Experimental results

| compound | heat capacity [J/(mol K)], experimental |
|---|---|
| Pr (298 K) | 28 |
| Ta2O5 (298 K) | 135 |
| K2O (298.15 K) | 77 |
| Se (black hexagonal) | 25 |
| MgAl2O4 (spinel) | 113 |
| Sc (hexagonal, 273 K) | 26 |
| MoSi2 (298 K) | 65 |
| In (298 K) | 26 |